Experimental results

## PrBa2Cu3O7 (orthorhombic, Cu(2)-O(3) bond, for Cu-O)
Experimental results
bond length: 2 Å